Mo5SiB2 has a bandgap of 0 eV. It is a metal. CeRu3B2 is a metal ($E_g$ = 0 eV).